Measurements on Fe0.764Al0.236 yield a saturation magnetostriction of 30 10⁻⁶.

By experiment, one obtains for Tb0.67Dy0.33 (P63/mmc, hcp, under 8.1 MPa axial stress, along b, 77 K) a saturation magnetostriction of 5750 10⁻⁶.

By experiment, one obtains for Co0.3Zn0.2Fe2.2O4 (along [111], 298 K) a saturation magnetostriction of 110 10⁻⁶.

By experiment, one obtains for Fe67.5B29.5Si3 (amorphous, film, as-deposited, rf sputtered on glass) a saturation magnetostriction of 30 10⁻⁶.

By experiment, one obtains for Bi0.5Ca2.5Fe3.75V1.25O12 (along [111], 77 K) a saturation magnetostriction of -2.5 10⁻⁶.

Measurements on Fe81B13Si4C2 (amorphous) yield a saturation magnetostriction of 40 10⁻⁶.

By experiment, one obtains for Fe81Ga19 (polycrystal, bulk, nearly random grains) a saturation magnetostriction of 50 10⁻⁶.

By experiment, one obtains for Fe2O3 (hematite, approximate, weakly ferromagnetic state above magnetocrystalline transition, in the basal plane) a saturation magnetostriction of 8 10⁻⁶.

By experiment, one obtains for Co0.5Fe0.5 (approximate composition, typical value, along [111]) a saturation magnetostriction of 37 10⁻⁶.

By experiment, one obtains for Co89Fe9B2 (Fm-3m, film, fcc, electroless film) a saturation magnetostriction of 5.4 10⁻⁶.

Measurements on Fe (approximate value) yield a saturation magnetostriction of -7 10⁻⁶.

By experiment, one obtains for FeCo (polycrystal, atomically disordered (quenched, possibly partial order)) a saturation magnetostriction of 65 10⁻⁶.